Band gap
- LaRhP: 0 eV
- LaFePO: 0 eV